Measured properties

KBe2BO3F2 (R32, at 546 nm) by measurement -> birefringence 0.085
CaTh(PO4)2 (P21, at 589 nm, brabantite, natural mineral) by measurement -> birefringence 0.05
NaCa2Si3O8(OH) (at 589 nm, pectolite) by measurement -> birefringence 0.036
TiO2 (P42/mnm, rutile, green light, optically positive) by measurement -> birefringence 0.31
K2Co(SO4)2(H2O)6 (at 589 nm, monoclinic Tutton's salt) by measurement -> birefringence 0.02
Al2SiO4F2 (at 589 nm, topaz, pale pink gem, some OH for F) by measurement -> birefringence 0.008
LiNbO3 by measurement -> birefringence 0.076
ZrSiO4 by measurement -> birefringence 0.055